Values from experiment

| compound | Seebeck coefficient [μV/K], measured |
|---|---|
| Pb (100 K) | -0.583 |
| InAs0.95P0.05 (polycrystal, n-type, carriers 5e16 to 5e17 per cm3, 613 K) | -260 |